Laboratory data

GaAs ((100) face, p-type, with Cu) by measurement -> Schottky barrier for holes 0.45 eV
Si ((100) face, p-type, epitaxial (100), 8-fold interface, 1x2 reconstructed, with CoSi2) by measurement -> Schottky barrier for holes 0.41 eV
Si (interface Fermi level relative to valence band maximum, with Au) by measurement -> Schottky barrier for holes 0.32 eV
SiC (4H, Al-implanted p-type, 1e20 cm-3, annealed ohmic contact, thermionic field emission analysis, with Ni2Si) by measurement -> Schottky barrier for holes 0.75 eV
GaAs (vacuum-cleaved surface, with Cu, 77 K) by measurement -> Schottky barrier for holes 0.52 eV
Si (p-type, reference diode, with Ag) by measurement -> Schottky barrier for holes 0.55 eV
C (film, diamond, polycrystalline, boron-doped, 0.1 um undoped diamond interlayer, in air, with Pd, 300 K) by measurement -> Schottky barrier for holes 0.55 eV
Si (Fermi level above valence maximum at interface, from Schottky barrier data, with Al) by measurement -> Schottky barrier for holes 0.4 eV
Si ((111) face, epitaxial type B, 8-fold interface, with CoSi2) by measurement -> Schottky barrier for holes 0.44 eV
Si (p-type Si, not corrected for image force, with Yb, 77 K) by measurement -> Schottky barrier for holes 0.76 eV